Values from experiment

In the laboratory, ReSi2 (I4/mmm, C11b (MoSi2 type)) shows a melting point of 1980 °C.